{"formula": "UN (Fm-3m, NaCl type, 2170 K)", "source": "experimental", "thermal conductivity [W/(m K)]": 20}